- Al2O3 (at 589 nm, corundum, along c): refractive index (measured) 1.7604
- HgS (at 589 nm, α, cinnabar, along c): refractive index (measured) 3.201
- Ni (sodium or white light): refractive index (measured) 2.01
- ZrO2 (film, at 550 nm, indicative, varies with preparation): refractive index (measured) 2.057
- Hg2Br2 (β, tetragonal, along c): refractive index (measured) 2.98
- AgCl (at 19000 nm): refractive index (measured) 1.91
- GaP (at the band gap energy): refractive index (measured) 3.5
- Ca2B4O4(OH)7Cl(H2O)7 (C2/c, at 589 nm, hydrochlorborite, middle principal value): refractive index (measured) 1.502